Measured properties

According to lab measurements, Al2O3 (300 K) has a refractive index of 1.7. According to lab measurements, CoFe2O4 (at 589 nm) has a refractive index of 2.5. In the laboratory, NaAl3(PO4)2(OH)4 (P21/c, at 589 nm, brazilianite, Palermo sample, least principal value) shows a refractive index of 1.6. In the laboratory, ZnS (mean value) shows a refractive index of 2.2.